Experimental results

| composition | unit cell, measured |
|---|---|
| Rb2LiFeF6 (Fm-3m, elpasolite, metastable high-pressure phase) | a = 8.244 Å |
| Mn2.29Sc1.14S4 (Fd-3m, intermediate between rocksalt and spinel) | a = 10.523 Å |